By experiment, one obtains for Pb2Bi2S5 (Pnma, at 580 nm, cosalite, R2, higher polarised reflectance) a reflectance of 43.6 %.
Measurements on Co (at 400 nm, polished surface, 293 K) yield a reflectance of 53 %.
By experiment, one obtains for MnS2 (hauerite, rounded value) a reflectance of 25 %.
Measurements on TlAsS2 (P21/c, at 580 nm, lorandite, R2, maximum of anisotropic pair) yield a reflectance of 27.7 %.
By experiment, one obtains for Al (at 600 nm) a reflectance of 90 %.
Measurements on Tl2Cu3FeSe4 (at 400 nm, bukovite, R1, lower of two polarisations) yield a reflectance of 20 %.
By experiment, one obtains for As (at 400 nm, native arsenic, mean over natural sample, unpolarised light) a reflectance of 42.4 %.
By experiment, one obtains for NiSe (at 700 nm, mäkinenite, R2, polished section) a reflectance of 53.4 %.
By experiment, one obtains for Rh (film, at 900 nm) a reflectance of 83.6 %.
By experiment, one obtains for CaWO4 (I41/a, at 589 nm, scheelite, along c) a reflectance of 10.1 %.
By experiment, one obtains for Na8(AlSiO4)6Cl2 (at 9000 nm, sodalite) a reflectance of 8 %.
By experiment, one obtains for Ni (at 589 nm, largest of several measurements, 300 K) a reflectance of 65.5 %.